Laboratory data

Task: give the experimental result for Na4Ca2Mg3Al8(SO4)10(SiO4)2(OH)10(H2O)40 (at 589 nm, chessexite, least principal value).
Answer: refractive index 1.456

Q: What refractive index has been measured for NH4H2PO4 (at 600 nm, along c)?
A: 1.478.

Task: give the experimental result for ZrSiO4 (I41/amd, at 590 nm, zircon, low zircon, in the basal plane).
Answer: refractive index 1.92

Task: give the experimental result for NaAlSi2O6(H2O) (at 589 nm, analcime, typical value, varies with composition).
Answer: refractive index 1.487